Reported measurements

Pu (C2/m, powder, β, for Pu-Pu, 366 K) | experimental | bond length 2.59 Å
CsH (for Cs-H) | experimental | bond length 3.19 Å
LaNbTiO6 (Pnma, shortest La-O distance, for La-O) | experimental | bond length 2.48 Å
DyCo2Si2 (I4/mmm, ThCr2Si2 type, for Si-Si) | experimental | bond length 2.496 Å
RbMnCl3(H2O)2 (β, water H2O(1), first H, for O-H) | experimental | bond length 0.92 Å
Cu12Sb4S13 (tetrahedrite, Cu(2) site, longer bonds, for Cu-S) | experimental | bond length 2.27 Å
MnCl2(H2O)4 (shortest of several Mn-Cl distances, for Mn-Cl) | experimental | bond length 2.475 Å
H2O (Pn-3m, ice VII, data reduced to 1 atm, for O-O, 110 K) | experimental | bond length 2.95 Å
Ge (Fd-3m, diamond, for Ge-Ge) | experimental | bond length 2.445 Å
EuMo6S8 (R-3, Chevrel, intracluster, within triangle, for Mo-Mo) | experimental | bond length 2.665 Å
Ca2La8(SiO4)6O2 (apatite, short La(2)-O bond to the hexad-axis oxide ion, for La-O) | experimental | bond length 2.305 Å
IrO2 (rutile type, four of the six M-X bonds, for Ir-O) | experimental | bond length 1.998 Å
Na2Cd2P6O18(H2O)14 (P-1, mean over CdO6 octahedra, for Cd-O) | experimental | bond length 2.29 Å
MgS (for Mg-S) | experimental | bond length 2.59 Å
LiNH2 (tetragonal, shorter of two inequivalent N-H bonds, for N-H) | experimental | bond length 0.942 Å
Ce2Mg3(NO3)12(H2O)24 (for Ce-O) | experimental | bond length 2.64 Å